## NaAlSi2O6 (jadeite, 293 to 673 K)
Experimental results
volume thermal expansion coefficient: 24 10⁻⁶/K

## PbTi0.90Fe0.10O3 (tetragonal, 298 to 738 K)
Experimental results
volume thermal expansion coefficient: -11 10⁻⁶/K

## CaMg(CO3)2 (R-3, dolomite)
Experimental results
volume thermal expansion coefficient: 35 10⁻⁶/K

## Hg (solid, solid at melting point)
Experimental results
volume thermal expansion coefficient: 171 10⁻⁶/K